As2Se3 (amorphous, for As-Se) by measurement -> bond length 2.42 Å